| composition | static permittivity, experimental |
|---|---|
| MgSO4(H2O)7 (orthorhombic, static (infinite wavelength), along c) | 8.28 |
| Ca0.6La0.267TiO3 (ceramic, at microwave frequency) | 109 |
| Gd2O3 (cubic, bulk value) | 13.6 |
| NdScO3 (polycrystal, 298 K) | 27 |
| Ba3La4Ti6O21 (ceramic, at microwave frequency) | 63 |
| MgO (Fm-3m, rock-salt, stated as temperature-independent, microwave substrate) | 10 |
| Pb0.16La0.56Mg0.5W0.5O3 (ceramic, A-site-deficient perovskite, at microwave frequency) | 29 |
| Sr0.5Ba0.5Nb2O6 (at 15 MHz, along c) | 450 |
| Ba0.6Sr0.4La4Ti4O15 (ceramic, at microwave frequencies) | 45.7 |
| InSb (F-43m, zincblende) | 17.72 |
| Ba3MgTa2O9 (ceramic, microwave frequency, nearly bulk density) | 25 |
| CaSO4 (anhydrite, at about 100 MHz, along b) | 5.6 |
| ZrO2 (film, 10 nm thin ALD film, reduced by thickness) | 15 |
| BaCO3 | 7.5 |
| Pb0.6Ca0.4Fe0.5Nb0.5O3 (ceramic, at microwave frequency) | 154 |
| CuCl (cubic, approximate, free (constant stress)) | 7.5 |
| NaF (Fm-3m, NaCl structure, 200 K) | 4.92 |
| Sr(Eu0.5Ta0.5)O3 (ceramic, microwave frequency) | 30 |
| ((K0.49Na0.49Li0.02)(Nb0.8Ta0.2)O3)0.95(CaZrO3)0.05 (ceramic, 001-textured, F001 90%, approximate) | 1500 |
| NaF | 5.3 |
| BaTiO3 (perovskite) | 1000 |
| KH2PO4 (constant strain, along a) | 42 |
| Sm3Ga5O12 (ceramic, at 14 GHz) | 12.35 |
| Ba3Sr2Nb4O15 (ceramic, at 4.6 GHz) | 51 |